| Material | Band gap (eV) |
|---|---|
| BaNi2P2 | 0 |
| HfRuP | 0 |
| SrPd2P2 | 0 |
| iron tetraphosphide (FeP4) | 0.32 |
| boron subphosphide | 3.3 |
| LaRu4P12 | 0 |